| compound | core-level binding energy [eV], measured |
|---|---|
| Na2ZrF6 (1s, for Na) | 1071.5 |
| Ga2O3 (film, β, 2s, for O) | 24 |